Values from experiment

formula & method & optical gap [eV] \\
\hline
Mg2GeO4 (Fd-3m, film, spinel, spectroscopic ellipsometry) & experiment & 5.1 \\
TiO2 (I41/amd, film, anatase, doped with 3.07 at% Ta, annealed at 400 °C) & experiment & 3.08 \\
Bi24O31Br10 (powder, indirect-type Tauc plot, Br-deficient nanosheets about 40 nm thick, diffuse reflectance) & experiment & 2.3 \\
K3Sb (Fm-3m, cubic, BiF3 type, 300 K) & experiment & 1.4 \\
Zn0.9Fe0.1O (10% Fe-doped ZnO, sol-gel) & experiment & 2.83 \\
C0.683H0.317 (amorphous, film, a-C:H, plasma deposited from n-hexane, 400 V bias) & experiment & 1.41 \\
Bi2(Te0.93Se0.07)3 (film, 3.4e+19 carriers per cm³, n-type, not corrected for Burstein-Moss shift, FTIR transmission, 298 K) & experiment & 0.19 \\
In2O3 (film, direct-allowed Tauc plot, sol-gel film annealed at 200 C, Tauc plot) & experiment & 3.75 \\
AsSe (amorphous, approximate) & experiment & 2.0 \\
HfSe3 (ZrSe3 type, diffuse reflectance spectroscopy) & experiment & 1.02 \\
GeTe2 (film, crystallised by annealing at 200 C, 100 nm thick, Tauc plot) & experiment & 0.7 \\
ZnS (F-43m, zincblende, approximate value, 298 K) & experiment & 3.6 \\
SrTi0.995Mn0.005O3 (powder, 0.5% dopant, visible absorption edge involving dopant levels in the gap, not the host gap, diffuse reflectance) & experiment & 2.7 \\
ZnAs2 (monoclinic, E perpendicular to c, p-type, optical absorption, in the basal plane, 297 K) & experiment & 0.93 \\
SbSBr (optical absorption) & experiment & 2.22 \\
ZrO2 (powder, monoclinic, crystallite size 32.9 nm, tetragonal/monoclinic ratio 0.04, diffuse reflectance) & experiment & 5.03 \\
LiNbO3 (Gd and Mg co-doped, optical transmission edge) & experiment & 3.62 \\
NiO (film, sputtered at 19.4% O2, annealed in oxygen at 600 C, optical transmission) & experiment & 3.89 \\
Cr2O3 (crystalline) & experiment & 3.3 \\
WO3 (film, monoclinic, hydrothermal nanoplate film, plates about 100 nm thick, UV-vis Tauc plot) & experiment & 2.96 \\
SnS (film, cubic, In-doped, chemical bath deposited) & experiment & 1.57 \\
CdS (film, chemical bath deposited, mixed cubic and hexagonal phases, varies with film thickness, Tauc plot) & experiment & 2.45 \\
CdTe (film, cubic, after CdCl2 treatment, electroplated at 55-85 °C, optical absorption) & experiment & 1.48 \\
WSe2 (monolayer, direct) & experiment & 1.7 \\
WO3 (film, indirect, annealed at 400 °C, oxygen-deficient, Tauc plot) & experiment & 3.04 \\
Si (amorphous, film, hydrogenated a-Si:H, undoped, Tauc extrapolation) & experiment & 1.83 \\
Cu2O (film, direct, film S4 of increasing thickness series, Tauc plot) & experiment & 2.23 \\
CdS (film, hexagonal, chemical bath film, Cu-coated, annealed in air at 200 C, Cu-diffused, transmittance derivative) & experiment & 2.59 \\
SnS (film, orthorhombic, p-type, sulphurised Sn film) & experiment & 1.7 \\
InAs (1e+20 carriers per cm³, n-type, 300 K) & experiment & 0.72 \\
CdGa2S4 (I-4, defect chalcopyrite, indirect, E perpendicular to c, polarized absorption, in the basal plane) & experiment & 3.07 \\
WO3 (3% Ce-doped photocatalyst) & experiment & 2.45 \\